What is the forbidden gap of PbBi₂Te₄? It is 0.2 eV.

How wide is the forbidden gap in PbO₂? It's 1.7 eV.